Reported measurements

[experimental] Pb3Fe2TeO9 (cubic perovskite): magnetic order = antiferromagnetic
[experimental] Ni3Fe (Pm-3m, L1_2, atomically ordered): magnetic order = ferromagnetic
[experimental] HoTiO3 (Pnma, perovskite, FxCy configuration): magnetic order = ferrimagnetic
[experimental] Ca2Fe2O5 (Gx-type): magnetic order = antiferromagnetic
[experimental] Ba2Co2Fe12O22 (Y-type hexaferrite): magnetic order = ferrimagnetic
[experimental] La2CoMnO6 (double perovskite): magnetic order = ferromagnetic
[experimental] Dy6Mn23: magnetic order = ferrimagnetic
[experimental] Cr2O3 (rhombohedral, corundum-related): magnetic order = antiferromagnetic
[experimental] Fe0.6Zn0.4F2 (P42/mnm, rutile): magnetic order = antiferromagnetic
[experimental] Gd0.215Co0.785 (amorphous, film): magnetic order = ferrimagnetic
[experimental] ZrMn2Zn20 (Fd-3m): magnetic order = ferromagnetic
[experimental] Fe2SiO4 (olivine): magnetic order = antiferromagnetic
[experimental] UPt3 (weak order with very small moments, coexists with superconductivity): magnetic order = antiferromagnetic
[experimental] DyCu4Al (P6/mmm, CaCu5 type): magnetic order = antiferromagnetic
[experimental] Ta2Mn4O9 (P-3c1, trigonal): magnetic order = antiferromagnetic
[experimental] U2N3 (P-3m1, β, La2O3 type): magnetic order = ferromagnetic